Laboratory data

formula, source, ferroelectric Curie temperature [°C]
"Sr2NaNb5O15 (tungsten bronze, approximate)", measured, 266
Gd2(MoO4)3, measured, 159